composition	band gap (experimental) [eV]
CuGaS2 (I-42d, chalcopyrite, direct, 298 K)	2.5
CsZnErSe3 ((010) face, orthorhombic)	2.6
GaN (P63mc, wurtzite, 298 K)	3.3
ZrO2 (approximate value)	5.8
BiCuSeO (P4/nmm, ZrSiCuAs type)	0.8
Ta2O5 (film, approximate value, antireflection coating)	4.2
CdS (295 K)	2.4
K3Sb (300 K)	1.1
ZnS (0 K)	3.9
CuGaS2 (I-42d, polycrystal, chalcopyrite, direct, photoacoustic spectroscopy, 300 K)	2.5
Cu2ZnSiSe4 (orthorhombic, wurtzite-derived)	2.2
Na2KSb (film, approximate, Cs-treated photocathode, p-type)	1.0
GaN (P63mc, wurtzite, direct, reflectivity)	3.6
ZnSe (zincblende, direct, T up to about 10 K, 10 K)	2.8
CuGa2.5In2.5S4Se4 (film, spray-pyrolysed)	1.4
Mg0.33Zn0.67O (film, on c-plane sapphire)	4.0
Y6Si2.5S14 (hexagonal)	2.4
Zn3P2 (tetragonal, direct, approximate)	1.6
PbGa2GeS6	2.4
Ag2S (approximate)	1.1
LaCuOSe (P4/nmm, film, epitaxial film, 298 K)	2.8
OsSi2 (orthorhombic β-FeSi2 type, indirect, 300 K)	1.4
Cu3YTe3 (P-3, trigonal, thermal gap from conductivity, conductivity)	0.7
LaCuOS (P4/nmm, film, epitaxial film, 298 K)	3.1